Values from experiment

formula, source, linear thermal expansion coefficient [10⁻⁶/K]
"Re (P63/mmc, hcp (A3), in the basal plane, 293 to 773 K)", experimental, 6.7
"Be (P63/mmc, hcp, along c, 273 K)", experimental, 7.7
"Si3N4 (ceramic, hot-pressed, typical commercial, 293 to 1273 K)", experimental, 3.3
"Sm2O3 (B form, 298 to 1273 K)", experimental, 10.45
"Au (Fm-3m, A1, 273 to 373 K)", experimental, 14.24
"Tm (P63/mmc, hcp, along c)", experimental, 19.7
Y3Al5O12 (Nd-doped laser crystal), experimental, 7.5
"SiC (ceramic, α, ceramic of density 3.14 g/cm3, 293 K)", experimental, 2.5
"TaC (ceramic, mean up to the stated temperature)", experimental, 8.4
"Mg2Al4Si4.91Ge0.09O18 (hexagonal cordierite (indialite structure), average over axes, (2a+c)/3, 298 to 1083 K)", experimental, 1.83
NbB2, experimental, 8.2
V (100 K), experimental, 4
"MgAl2O4 (ceramic, spinel, mean up to the upper temperature)", experimental, 9.4
"Ir (fcc, 294 K)", experimental, 6.3
"Co (hcp, 273 to 373 K)", experimental, 13
"Cr2N (approximate value, 700 to 811 K)", experimental, 8.6
"Al2O3 (ceramic, corundum, mean, from total elongation 0-1000 °C, 273 to 1273 K)", experimental, 8.15
Yb2Si2O7 (mean value), experimental, 3.91
Se (along c), experimental, -4.5
"Tc (P63/mmc, hcp, along c)", experimental, 7.06
"Si3N4 (ceramic, sintered, 313 to 1073 K)", experimental, 3.1
"SiO2 (amorphous, silica glass)", experimental, 0.58
"Mn (α, 293 K)", experimental, 22.6
TiB2 (hexagonal), experimental, 6.39
"NH4H2AsO4 (tetragonal, paraelectric, along c, 293 K)", experimental, 2
"Ti (polycrystal, commercially pure, ASTM grade 3, 293 to 923 K)", experimental, 10.1
"LiAlSiO4 (ceramic, β-eucryptite, sample Li5-1, 298 to 673 K)", experimental, -8.17
"Ag2Se (orthorhombic, along a, 295 to 373 K)", experimental, 19.04
"KH2PO4 (tetragonal, along c, 223 to 323 K)", experimental, 44
"Sr0.02Ba0.075Yb0.1Co4Sb12 (Im-3, skutterudite, 160 to 245 K)", experimental, 8.85
In (200 K), experimental, 28.1
Mn (298 K), experimental, 21